Experimental results

- YbH2 (relative to TmAl2 source, 170Yb, for Yb): isomer shift (measured) -0.11 mm/s
- I2Cl4Br2 (129I, relative to ZnTe; at liquid nitrogen temperature; site with coupling +2916 MHz, for I): isomer shift (measured) 2.82 mm/s
- NaMg1.6Fe1.4Al6(BO3)3Si6O18(OH)4 (R3m, tourmaline (dravite-schorl), against Fe metal; minor Fe3+ at Y site, 3.1% area, for Fe, 298 K): isomer shift (measured) 0.248 mm/s
- K2TeO3 (relative to I-125 in Cu source, for Te): isomer shift (measured) 0.14 mm/s
- Fe3O4 (powder, magnetite, spinel, against alpha-Fe, A site, prepared from ferrous chloride, for Fe): isomer shift (measured) 0.29 mm/s
- Fe2O3 (R-3c, powder, hematite, relative to alpha-Fe at room temperature, for Fe, 298 K): isomer shift (measured) 0.37 mm/s
- I2Cl6 (129I, relative to ZnTe source, for I): isomer shift (measured) 3.5 mm/s
- MgO (dilute 57Fe impurity, high-spin Fe2+, gamma-irradiated, against sodium ferrocyanide at 300 K, for Fe, 300 K): isomer shift (measured) 1.1 mm/s
- FeSO4 (α, relative to alpha-Fe, for Fe): isomer shift (measured) 1.42 mm/s
- Fe3O4 (magnetite, Fe2.5+ B site, against metallic Fe, for Fe, 130 K): isomer shift (measured) 0.76 mm/s
- Fe6(OH)12CO3 (green rust one, GR1(CO3), relative to alpha-Fe; Fe(II) site D1; interlayer water omitted from formula, for Fe, 78 K): isomer shift (measured) 1.27 mm/s
- Ru(NH3)6Cl2 (relative to Ru metal at 4.2 K, for Ru, 4.2 K): isomer shift (measured) -0.82 mm/s
- Sb2Te3 (relative to 121Sb in BaSnO3, for Sb, 80 K): isomer shift (measured) -15.3 mm/s
- Tb13.5Fe44.5B42 (relative to α-Fe, for Fe, 4.2 K): isomer shift (measured) 0.127 mm/s
- Fe3O4 (orthorhombic low-temperature, Fe3+ on A and B sites, relative to hydrated sodium nitroprusside, for Fe, 85 K): isomer shift (measured) 0.78 mm/s
- LaFe4B4 (R1+eFe4B4 tetragonal (eta phase), relative to iron at room temperature; approximate formula, slight rare-earth excess, for Fe, 300 K): isomer shift (measured) 0.034 mm/s
- IBr (against ZnTe source, for I, 80 K): isomer shift (measured) 1.23 mm/s
- FeOOH (feroxyhite (δ'), relative to iron metal; same for both sextets, for Fe, 4.2 K): isomer shift (measured) 0.48 mm/s
- SbI3 (relative to 121SnO2; centre shift, including second-order Doppler term, for Sb, 78 K): isomer shift (measured) -15.9 mm/s
- Zn2MnCrFe2O8 (relative to Fe metal, for Fe, 295 K): isomer shift (measured) 0.38 mm/s
- Fe3B7O13Br (powder, boracite, site B, against Rh(57Co) source at 4.2 K, for Fe, 4.2 K): isomer shift (measured) 1.033 mm/s
- GdAg (Pm-3m, CsCl type, relative to Sm-doped LaAl2 source at 4.2 K, for Gd, 4.2 K): isomer shift (measured) -0.307 mm/s
- Eu2FeNbO6 (powder, vs EuF3, for Eu, 95 K): isomer shift (measured) 0.874 mm/s
- SbF5 (centre shift relative to SnO2 or CaSnO3 source, source and absorber both at 80 K, for Sb, 80 K): isomer shift (measured) 2.23 mm/s
- Fe2Te3O9 (against Cu-matrix source at 80 K, for Te, 80 K): isomer shift (measured) 0.51 mm/s
- FeS2 (Pa-3, powder, pyrite, relative to alpha-Fe; inclusions in alabandite ore, for Fe, 298 K): isomer shift (measured) 0.314 mm/s
- Mg0.914Fe0.076Al1.999O4 (Fd-3m, spinel, vs room-temperature alpha-iron; Fe2+, smaller-splitting doublet; quenched from 1000 C, for Fe, 295 K): isomer shift (measured) 0.93 mm/s
- AlFeF5(H2O)2 (relative to metallic Fe, for Fe, 293 K): isomer shift (measured) 1.35 mm/s
- FeOOH (akaganeite, relative to stainless steel, for Fe, 300 K): isomer shift (measured) 0.43 mm/s
- (Y0.84Sr0.16)Sr2Cu2.77Fe0.01(SO4)0.22O6.12 (Pmmm, polycrystal, vs metallic Fe at RT; species D', Fe with S near neighbour, for Fe, 298 K): isomer shift (measured) -0.097 mm/s
- CsSnBr3 (perovskite, relative to BaSnO3, for Sn, 80 K): isomer shift (measured) 3.97 mm/s
- Nd2Fe17N2.6 (18f site, relative to room-temperature alpha-iron, for Fe, 85 K): isomer shift (measured) 0.175 mm/s